Values from experiment

formula & method & transition pressure [GPa] \\
\hline
HgS (cinnabar, to NaCl structure) & experiment & 20.5 \\
O2 (C2/m, α, to orthorhombic δ (Fmmm), at low temperature, approximate) & experiment & 3 \\
CuGeO3 (orthorhombic (I), to orthorhombic phase II, methanol:ethanol medium) & experiment & 7 \\
ZnSe (F-43m, zinc blende, to rock salt (metallic), onset, 298 K) & experiment & 13.5 \\